Measured properties

composition, source, superconducting temperature [K]
Mg0.70Zn0.15Ga0.15 (amorphous), experimental, 0.195